Laboratory data

formula	melting point (experimental) [°C]
Cu4Ge3Se5	615
Al2Cl6	192.4
RbSr2Br5 (congruent)	570
Mg	648.3
TaB2 (congruent)	3050
InBr	285
Ba6Gd2Al4O15	1600
IOF5	4.5
AgCl	459
Ba2ZnS3 (orthorhombic)	977
SnSb4Te7 (incongruent)	593
Ga (ε, metastable form)	-28.6
K2CdI4 (incongruent)	272
KNa2 (incongruent, peritectic decomposition to liquid and Na)	6.9
Cu2Sn4S9 (cubic, incongruent)	665
BeAl2O4 (chrysoberyl)	1900